Laboratory data

TiB2 (film, 100 g load, boride layer grown on metal at 1300 C for 5 h) by measurement -> microindentation hardness 35 GPa
TiO by measurement -> microindentation hardness 13 GPa
ZnSe (polycrystal) by measurement -> microindentation hardness 1.1 GPa
TiB2 by measurement -> microindentation hardness 33 GPa
MoSi2 (annealed, load 0.5 N) by measurement -> microindentation hardness 7.3 GPa
Fe78.2P17Si4.8 (amorphous, metallic glass, before 300 C annealing) by measurement -> microindentation hardness 6.8 GPa
VB2 (film, 100 g load, boride layer grown on metal at 1300 C for 5 h) by measurement -> microindentation hardness 28 GPa
CdSnP2 (I-42d, chalcopyrite) by measurement -> microindentation hardness 5 GPa
NaCl by measurement -> microindentation hardness 0.21 GPa
W2C by measurement -> microindentation hardness 30 GPa
ZnGeP2 (chalcopyrite) by measurement -> microindentation hardness 8.1 GPa
Ni3Si by measurement -> microindentation hardness 4 GPa
Ni (polycrystal, hot isostatically pressed powder, grain size 25 um) by measurement -> microindentation hardness 1 GPa
GaN (P63mc, wurtzite) by measurement -> microindentation hardness 10 GPa
WSi2 (tetragonal) by measurement -> microindentation hardness 12 GPa
SiC (β) by measurement -> microindentation hardness 33 GPa